Values from experiment

## V3S (β (low temperature), tP32)
Measured results
unit cell: a = 9.38 Å, c = 4.66 Å